Task: give the experimental result for Y6FeGe2S14 (hexagonal).
Answer: unit cell c = 5.776 Å

Q: What unit cell has been measured for Cu0.28LaTe2 (orthorhombic)?
A: a = 7.72 Å, b = 8.6 Å, c = 6.25 Å.

Task: give the experimental result for MgSiO3 (majorite, tetragonal garnet).
Answer: unit cell a = 11.501 Å, c = 11.48 Å

Q: What unit cell has been measured for TbAl3 (BaPb3 type)?
A: a = 6.175 Å, c = 21.18 Å.

Task: give the experimental result for GeSn0.5Pb1.5S4 (cubic).
Answer: unit cell a = 14.06 Å

Task: give the experimental result for SrEu2Fe2O7 (P42/mnm).
Answer: unit cell a = 5.507 Å, c = 19.876 Å

Q: What unit cell has been measured for NiAsS (gersdorffite-Pca21, cobaltite type)?
A: a = 5.685 Å.

Task: give the experimental result for NH4B5O6(OH)4(H2O)2 (α).
Answer: unit cell a = 7.115 Å, b = 11.301 Å, c = 7.183 Å

Task: give the experimental result for NdNi3.2Ga1.8 (HoNi2.6Ga2.4 type).
Answer: unit cell a = 8.83 Å, c = 4.15 Å

Q: What unit cell has been measured for La1.8Sr0.2CuO4 (tetragonal, Sr content estimated from c/a ratio)?
A: a = 3.764 Å, c = 13.207 Å.

Q: What unit cell has been measured for TiO2 (brookite)?
A: a = 9.16 Å, b = 5.43 Å, c = 5.13 Å.

Q: What unit cell has been measured for Ca2Nd8(SiO4)6O2 (P63/m, powder, apatite, 298 K)?
A: a = 9.53 Å, c = 7.018 Å.

Task: give the experimental result for TiC (Fm-3m, rock salt, arc-melted).
Answer: unit cell a = 4.332 Å

Task: give the experimental result for YNbO4 (beta-fergusonite, monoclinic, C2/c setting).
Answer: unit cell a = 7.645 Å, b = 10.999 Å, c = 5.317 Å

Q: What unit cell has been measured for (NH4)1.25Al11O17.125 (P63/mmc, β-alumina, ion-exchanged)?
A: c = 22.88 Å.

Task: give the experimental result for Li2MoO3.
Answer: unit cell a = 2.878 Å, c = 14.912 Å

Q: What unit cell has been measured for Ta2H (β, body-centred tetragonal, approximate composition)?
A: a = 3.38 Å, c = 3.41 Å.

Q: What unit cell has been measured for SrGd2Al2O7 (I4/mmm, powder, Sr3Ti2O7 type)?
A: a = 3.707 Å, c = 19.8 Å.

Q: What unit cell has been measured for Mg2TiO4 (Fd-3m, powder, qandilite, 1163 K)?
A: a = 8.52 Å.

Q: What unit cell has been measured for CsHgCl3 (perovskite, cubic or pseudocubic cell)?
A: a = 5.45 Å.

Task: give the experimental result for Al9N7O3 (27R).
Answer: unit cell c = 72.008 Å

Q: What unit cell has been measured for TlMnF4 (orthorhombic, 298 K)?
A: a = 5.44 Å, b = 5.4 Å, c = 12.49 Å.

Q: What unit cell has been measured for LaFeSi (P4/nmm, Cu2Sb type)?
A: a = 4.052 Å, c = 7.179 Å.

Task: give the experimental result for Cu2FeSiSe4 (I-42m, stannite, 300 K).
Answer: unit cell a = 5.549 Å, c = 10.951 Å